| composition | refractive index, lab-measured |
|---|---|
| HIO3 (at 632.8 nm, α, greatest principal value) | 2 |
| GaAs | 3.4 |
| KHF2 (at 589 nm, middle principal value) | 1.4 |
| Na3AlF6 (at 589 nm, α, cryolite, least principal value) | 1.3 |
| Tl2Pu(NO3)6 (at 589 nm, least principal value) | 1.7 |
| ZnS (P63mc, wurtzite, visible) | 2.4 |
| CrSi2 (film, at 619.9 nm, polycrystalline film) | 2.7 |
| MgHPO4(H2O)3 (Pbca, at 589 nm, newberyite, middle principal value) | 1.5 |
| AsS (at 671 nm, realgar, lithium line, least principal value) | 2.5 |
| (NH4)2Mg(SO4)2(H2O)6 (at 656.3 nm, boussingaultite, greatest principal value) | 1.5 |
| Ca2B5O8(OH)2Cl (at 589 nm, parahilgardite, middle principal value) | 1.6 |
| Be3Al2Si6O18 (beryl, mean of principal indices) | 1.6 |
| Ca4Nb6Si5O24(OH)10(H2O)5 (at 589 nm, mongolite, tetragonal, in the basal plane) | 1.8 |
| Hg0.795Cd0.205Te (at 20000 nm, 200 K) | 3.5 |
| Cs3Ag2Ba(SCN)7 (at 589 nm, in the basal plane) | 1.8 |
| Si (mean over 1.1-6.5 and 33-150 um) | 3.4 |
| Na8Al6Si6O24Cl2 (at 671 nm, sodalite, natural mineral, Bolivia) | 1.5 |
| PbF2 (at 10000 nm, cubic) | 1.7 |
| ZnS (at 10600 nm, wurtzite, in the basal plane, 293 K) | 2.2 |
| YVO4 (tetragonal, average index) | 2.1 |
| C (Fd-3m, diamond) | 2.4 |
| CaCO3 (Pnma, at 486 nm, aragonite, least principal value) | 1.5 |
| CsI (at 5000 nm) | 1.7 |
| Cu2B2Cl2O4(H2O)4 (P4/nmm, at 589 nm, bandylite, along c) | 1.6 |